Values from experiment

- Yb (273 K): resistivity (measured) 30.3 μΩ cm
- Zr (P63/mmc, hcp, 800 K): resistivity (measured) 113 μΩ cm
- Mg (listed as dc conductivity, 298 K): resistivity (measured) 4.46 μΩ cm
- Al (standard value for cable conductors, 293 K): resistivity (measured) 2.8264 μΩ cm
- TiC: resistivity (measured) 52.5 μΩ cm
- Ni (fcc, 293 K): resistivity (measured) 6.9 μΩ cm
- Na (given as conductivity, 298 K): resistivity (measured) 4.74 μΩ cm
- Mn (P4132, β): resistivity (measured) 90 μΩ cm